composition & method & resistivity [μΩ cm] \\
\hline
Fe (99% pure) & experiment & 11 \\
PrB6 (CaB6 type) & experiment & 19.5 \\
ZrC (NaCl type, 298 K) & experiment & 63 \\
Mg (hcp, 273 K) & experiment & 4.18 \\
Sn (A5, 298 K) & experiment & 11.5 \\
Ni0.889Cr0.111 (nominal 10 wt% Cr alloy) & experiment & 69 \\
Nb4AlC3 (ceramic, hot pressed, 300 K) & experiment & 88.5 \\
Pb (conductor metal, 293 K) & experiment & 21.4 \\
Ca70Al29.8Au0.2 (amorphous, metallic glass) & experiment & 280 \\
Cu (commercial purity, typical) & experiment & 1.7 \\
Ti (P63/mmc, hcp, 298 K) & experiment & 47.8 \\
In & experiment & 8.6 \\
Fe (bcc) & experiment & 8.9 \\
NiTi (austenite, approximate) & experiment & 100 \\
Ag0.297Pd0.703 (30 wt% Ag, 400 K) & experiment & 41.7 \\
Re (heading says room temperature, text says near 0 C) & experiment & 18.9 \\